Values from experiment

compound	shear modulus (lab-measured) [GPa]
Re (296 K)	174
As2S3 (amorphous, glass, listed for glass transition range)	6.2